Experimental results

formula	defect level above the valence band (measured) [eV]
InSb (acceptor, one of two Cu levels, for Cu)	0.056
Ge (acceptor, singly charged A-, for Co)	0.25
GaAs (simple acceptor, for Cd)	0.03
Ge (acceptor, for Au, 5 K)	0.15
Si (for Mo)	0.28
GaN (carbon-related, possibly deep acceptor on N site, for C)	0.9
GaAs (acceptor, atomic complex of Ge, for Ge complex, 77 K)	0.07
Si (metastable defect with two configurations, for substitutional boron-vacancy pair)	0.37